composition	formation enthalpy (measured) [kJ/mol]
CaCl2 (298 K)	-796
NH4N(NO2)2 (solid, 298 K)	-151